Values from experiment

GaAs (F-43m, zincblende, averaged over directions, light holes) by measurement -> hole mass 0.083 m_e
GaAs (F-43m, zincblende, density-of-states, heavy holes) by measurement -> hole mass 0.55 m_e
InP (heavy holes, 300 K) by measurement -> hole mass 0.45 m_e
InSe (γ, along c) by measurement -> hole mass 0.17 m_e